Values from experiment

Experiments find that NdCrO3 (orthorhombic perovskite, for Nd) has an ordered moment of 1.3 μB.